Values from experiment

| compound | thermal conductivity [W/(m K)], experimental |
|---|---|
| V (total, at twice the Debye temperature) | 40 |
| Pt0.899Ir0.101 (composition converted from wt%, 273 K) | 30.9 |
| W (400 K) | 162 |
| Ge (solid at the melting point, 1211 K) | 15 |